By experiment, one obtains for Fe0.5Ni0.5 (polycrystal, chemical interdiffusion coefficient, for Ni, 1193 to 1573 K) a diffusion prefactor D0 of 0.394 cm²/s.